Reported measurements

- Al2Si2O5(OH)4 (Cc, at 589 nm, nacrite, middle principal value): refractive index (measured) 1.562